InP (at 200 nm, 300 K) was studied experimentally, and its refractive index equals 1.525. Yb4(SiO4)3 (at 589 nm, least principal value) was studied experimentally, and its refractive index equals 1.782. As measured, LiNbO3 (at 600 nm, in the basal plane) is found to have a refractive index of 2.295. CuInS2 (at 2000 nm, in the basal plane) was studied experimentally, and its refractive index equals 2.602. PbWO4 (I41/a, at 589 nm, stolzite, along c) was studied experimentally, and its refractive index equals 2.19. SiO2 (at 589 nm, cristobalite (low, tetragonal), in the basal plane) was studied experimentally, and its refractive index equals 1.487. As measured, CdSe (at 3390 nm, hexagonal (6mm), in the basal plane) is found to have a refractive index of 2.452. AgInSe2 (at 1100 nm, along c, 298 K) was studied experimentally, and its refractive index equals 2.8453. Mg(OH)2 (at 589 nm, trigonal, along c) was studied experimentally, and its refractive index equals 1.58. CsFe(SO4)2(H2O)12 (at 656 nm, alum, 293 to 297 K) was studied experimentally, and its refractive index equals 1.4804. As measured, K2S4O6 (Cc, at 656 nm, monoclinic, greatest principal value) is found to have a refractive index of 1.6435. As measured, NaMg(SO4)(OH)(H2O)2 (at 589 nm, uklonskovite, middle principal value) is found to have a refractive index of 1.48. (NaH2PO3)2(H2O)5 (at 589 nm, least principal value) was studied experimentally, and its refractive index equals 1.4193. As measured, CuCl2(H2O)2 (orthorhombic) is found to have a refractive index of 1.684. Ca3SiO5 (at 589 nm, hatrurite, biaxial crystals, greatest principal value) was studied experimentally, and its refractive index equals 1.723. As measured, ZnO (mean index) is found to have a refractive index of 2.03.